| composition | extinction coefficient, experimental |
|---|---|
| FeO (at 550 nm) | 0.6897 |
| MoS2 (monolayer, at 630 nm) | 0.66617 |
| VO2 (at 1550 nm, metallic phase, above transition) | 2.64 |
| Ni (at 633 nm) | 3.7232 |
| InP (at 82.6 nm) | 0.574 |
| Os (at 632.8 nm) | 1.66 |
| Pt (at 589.3 nm, 293 K) | 3.54 |
| Ni (at 990 nm) | 5 |
| SiO (at 58.4 nm) | 0.47 |
| Ta2O5 (amorphous, film, at 600 nm) | 0.001 |
| Ag (at 700 nm, bulk metal) | 4.62 |
| Nb (at 633 nm) | 3.3 |